Reported measurements

[lab-measured] Fe0.82Si0.18 (Fe(Si) solid solution, for Fe, 1373 K): diffusion coefficient = 3e-08 cm²/s